Values from experiment

According to lab measurements, YBa2(Cu0.98Ni0.02)3O7 (orthorhombic, oxygen content nominal, d about 0) has a unit cell of a = 3.82 Å, b = 3.88 Å, c = 11.66 Å. According to lab measurements, Mn9(SiO4)4(OH)2 (jerrygibbsite) has a unit cell of a = 4.86 Å, b = 10.79 Å, c = 28.3 Å. In the laboratory, CoSn1.5Te1.5 (cubic) shows a unit cell of a = 9.12 Å. In the laboratory, Bi2Cs (Fd-3m, C15 Cu2Mg type) shows a unit cell of a = 9.76 Å. In the laboratory, Cr4Ge7 (powder, tetragonal defect disilicide (Mn11Si19 type)) shows a unit cell of a = 5.82 Å, c = 19.06 Å. In the laboratory, SrTiO3 ((110)-oriented substrate, 298 K) shows a unit cell of a = 3.91 Å. In the laboratory, LaNi3.2Ga1.8 (HoNi2.6Ga2.4 type) shows a unit cell of a = 8.81 Å, c = 4.2 Å. In the laboratory, Yb3S4 (orthorhombic) shows a unit cell of a = 12.81 Å, b = 12.97 Å, c = 3.84 Å. According to lab measurements, TmVO3 (orthorhombic perovskite, Pbnm, 298 K) has a unit cell of a = 5.24 Å, b = 5.58 Å, c = 7.55 Å. In the laboratory, K0.91Na0.09Fe0.02Mg0.02Al2.76Cr0.01Ti0.09Si3.04O10(OH)2 (powder, fuchsite (muscovite), natural crystal, microprobe composition) shows a unit cell of a = 5.18 Å, b = 8.99 Å, c = 20.03 Å. According to lab measurements, La1.875Sr0.125CuO4 (I4/mmm) has a unit cell of a = 3.78 Å, b = 3.78 Å, c = 13.22 Å. According to lab measurements, ZnB4O7 (powder) has a unit cell of a = 13.71 Å, b = 8.09 Å, c = 8.63 Å. According to lab measurements, SnSe (bulk) has a unit cell of a = 4.44 Å, b = 4.15 Å, c = 11.5 Å. According to lab measurements, Ni13P3Sn8 (T4, Ni13P3Sn8 type, triclinic) has a unit cell of a = 6.46 Å. In the laboratory, Ca3(OH)2(B(OH)4)4 (olshanskyite) shows a unit cell of a = 9.99 Å, b = 14.74 Å, c = 7.97 Å. In the laboratory, BeP2 (I41/amd, tetragonal substructure cell of disordered stacking structure) shows a unit cell of a = 3.55 Å, c = 15.01 Å. In the laboratory, Cu5Si (cubic) shows a unit cell of a = 6.22 Å. According to lab measurements, FeCr2S4 (Fd-3m, spinel) has a unit cell of a = 9.99 Å. According to lab measurements, Al2O3 (δ, orthorhombic cell) has a unit cell of b = 12.75 Å. According to lab measurements, NH4Fe(SO4)2 (P321, H3_2 (KAl(SO4)2 type)) has a unit cell of a = 4.83 Å, c = 8.31 Å. In the laboratory, KH (Fm-3m, rock-salt) shows a unit cell of a = 5.71 Å. According to lab measurements, Ce2NiB10 (298 K) has a unit cell of a = 5.65 Å, b = 11.26 Å, c = 4.2 Å. In the laboratory, U2(UO2)4O6(OH)4(H2O)4(H2O)5 (ianthinite) shows a unit cell of a = 7.18 Å, b = 11.47 Å, c = 30.39 Å. In the laboratory, Y2S3 (δ, monoclinic) shows a unit cell of a = 10.17 Å, b = 4.02 Å, c = 17.47 Å. According to lab measurements, Pb24Ag24Sb72S144 (andorite VI (senandorite)) has a unit cell of a = 13.02 Å, b = 19.18 Å, c = 25.48 Å. According to lab measurements, MgAl(SO4)2F(H2O)14 (svyazhinite) has a unit cell of a = 6.22 Å, b = 13.31 Å, c = 6.25 Å. In the laboratory, USiO4 (I41/amd, powder, coffinite (zircon type), hydrothermally grown) shows a unit cell of a = 7 Å, c = 6.26 Å. According to lab measurements, Ce0.8Gd0.2Sc3(BO3)4 (P321, trigonal, huntite-derived superstructure, nominal composition) has a unit cell of a = 9.78 Å, c = 7.95 Å. According to lab measurements, XeOTeF4(OH)(HF)AsF6 (117 K) has a unit cell of a = 5.05 Å, b = 7.59 Å, c = 13.87 Å. According to lab measurements, Hg0.8Ba2Ca2Cu3O8.05 (P4/mmm, Hg-1223, Hg site about 80% occupied, as-grown, 298 K) has a unit cell of a = 3.86 Å, c = 15.71 Å. According to lab measurements, SnI4(S8)2 (orthorhombic) has a unit cell of a = 20.83 Å, b = 21.76 Å, c = 11.41 Å. In the laboratory, Se (hexagonal, A8 type) shows a unit cell of a = 4.35 Å, c = 4.96 Å.